Experiments find that U (P42/mnm, β, high-temperature phase, stable 666-774 C) has a density of 18 g/cm³. Experiment gives Hg2I2 (specific gravity) a density of 7.8 g/cm³. Experiment gives InBr (298 K) a density of 5 g/cm³. Experiment gives Nb3Si (Ni3P type) a density of 7.3 g/cm³. Experiment gives AlI3 (printed as specific gravity) a density of 4 g/cm³. Experiments find that NH4Fe0.53V0.47BP2O8(OH) (monoclinic, calculated from X-ray cell) has a density of 2.6 g/cm³. Experiment gives (Lu0.707Y0.293)2SiO5 (C2/c, Ce-doped, from X-rays, 298 K) a density of 6.6 g/cm³. Experiments find that BaCl2 has a density of 3.9 g/cm³. Experiment gives NH4BF4 (288 K) a density of 1.9 g/cm³. Experiment gives YB2 (P6/mmm, AlB2 type, calculated from lattice parameters) a density of 5 g/cm³. Experiment gives KMnO4 (printed as specific gravity) a density of 2.7 g/cm³. Experiment gives Zr(SO4)2 a density of 3.7 g/cm³. Experiments find that Mo3P has a density of 9.1 g/cm³. Experiments find that VI3 (R-3) has a density of 5.2 g/cm³. Experiment gives Y6Si2.5S14 (Dy6Ge2.5S14 type, X-ray density) a density of 3.7 g/cm³. Experiment gives Pr2(SeO4)3 (288 K) a density of 4.3 g/cm³.